Laboratory data

Task: give the experimental result for Ti (polycrystal, commercially pure, selective laser melted at low scan speed).
Answer: nanoindentation hardness 2.95 GPa

Task: give the experimental result for Si (float-zone, nitrogen-free, 298 K).
Answer: nanoindentation hardness 6.49 GPa

Q: What nanoindentation hardness has been measured for Mg12ZnY (18R-LPSO, phase within cast Mg-Zn-Y-Mn alloy, 5 mN load)?
A: 1.35 GPa.

Task: give the experimental result for Ni (film, jet-electrodeposited coating, no particles).
Answer: nanoindentation hardness 7.92 GPa

Task: give the experimental result for TiN (film, film on gas-nitrided AISI 4140 steel; EDS shows C and O impurities, 298 K).
Answer: nanoindentation hardness 23 GPa

Q: What nanoindentation hardness has been measured for Ru0.46Zr0.54 (Pm-3m, film, B2 (CsCl type), as-deposited by cosputtering at 400 C, RuZr phase dominant, 2.4 nm composition modulation, 298 K)?
A: 11.1 GPa.

Q: What nanoindentation hardness has been measured for SiO2 (amorphous, fused quartz, 60° pyramid tip, 1000 uN load)?
A: 10.5 GPa.

Task: give the experimental result for SiO2 (amorphous, film, PECVD, 50 nm indentation depth).
Answer: nanoindentation hardness 9.5 GPa

Q: What nanoindentation hardness has been measured for C (amorphous, film, amorphous carbon, cathodic arc coating, 100 nm thick on silicon, highest value at shallow depth)?
A: 24.9 GPa.

Task: give the experimental result for Si.
Answer: nanoindentation hardness 11.8 GPa

Task: give the experimental result for (ZrO2)0.97(Y2O3)0.03 (ceramic, tetragonal, average over depth, max load 500 mN).
Answer: nanoindentation hardness 17 GPa

Q: What nanoindentation hardness has been measured for Ti3SiC2 (basal planes parallel to the indented surface, along c)?
A: 4.9 GPa.

Task: give the experimental result for TiN (film, plasma enhanced magnetron sputtered coating).
Answer: nanoindentation hardness 31.7 GPa

Task: give the experimental result for TiN (film, patterned coating on silicon, 298 K).
Answer: nanoindentation hardness 15.21 GPa

Q: What nanoindentation hardness has been measured for TiN (film, approximate, columnar coating on M2 steel, 298 K)?
A: 15 GPa.

Q: What nanoindentation hardness has been measured for Mo0.2Nb0.2Ta0.2Ti0.2W0.2Si2 (P6222, C40, approximate value)?
A: 17 GPa.